Q: What isomer shift has been measured for Pt (relative to Ta metal; 181Ta from W in Pt host, for Ta)?
A: 2.7 mm/s.

Q: What isomer shift has been measured for FeCl3 (against metallic iron, for Fe, 298 K)?
A: 0.44 mm/s.

Q: What isomer shift has been measured for Ag (relative to alpha-Fe; dilute 57Fe source atoms in this host, sign converted to absorber convention, for Fe, 298 K)?
A: 0.53 mm/s.

Task: give the experimental result for Fe7Si8O22(OH)2 (grunerite, relative to Fe foil, Fe2+ at M(4), for Fe, 298 K).
Answer: isomer shift 1.1 mm/s